Measured properties

According to lab measurements, Mn(GaCl4)2 (incongruent, approximate) has a melting point of 210 °C. In the laboratory, FeCl2 (hexagonal) shows a melting point of 677 °C. In the laboratory, NiCl2 (sublimes at 1 atm below this) shows a melting point of 1000 °C. According to lab measurements, NiO (Fm-3m, rock salt) has a melting point of 1980 °C. In the laboratory, BeAl2O4 (chrysoberyl, Cr-doped (alexandrite)) shows a melting point of 1870 °C. According to lab measurements, NO2 (solid) has a melting point of -9.3 °C. According to lab measurements, Ga has a melting point of 30 °C. In the laboratory, Pt0.861Cu0.139 (liquidus temperature) shows a melting point of 1740 °C. According to lab measurements, Sb4Cl5F15 has a melting point of 80 °C. According to lab measurements, Y3Si4 has a melting point of 1840 °C. According to lab measurements, Ce2SnSe4 (incongruent) has a melting point of 830 °C. According to lab measurements, NiCl2 (R-3m, CdCl2 type) has a melting point of 1000 °C. In the laboratory, NaBH4 (face-centred cubic, under 10 atm H2) shows a melting point of 505 °C. According to lab measurements, RbZnF3 has a melting point of 740 °C. In the laboratory, Fe2O3 shows a melting point of 1560 °C. According to lab measurements, MoF6 (at 406 mmHg) has a melting point of 18 °C. In the laboratory, La2Se3 (I-43d, Th3P4 type, incongruent) shows a melting point of 1650 °C. According to lab measurements, Au0.111Zn0.889 (ε) has a melting point of 490 °C. According to lab measurements, N2 (solid) has a melting point of -210 °C. In the laboratory, Pr shows a melting point of 940 °C. According to lab measurements, Cl (solid) has a melting point of -104 °C. In the laboratory, Se (gray, hexagonal) shows a melting point of 221 °C. In the laboratory, BaI2 shows a melting point of 712 °C. In the laboratory, TeCl4 shows a melting point of 228 °C.